Values from experiment

In the laboratory, Ge (close to -s12/s11, cube-axis value) shows a Poisson's ratio of 0.278. According to lab measurements, CaWO4 (tetragonal, Hill average of single-crystal elastic constants, 295 K) has a Poisson's ratio of 0.293.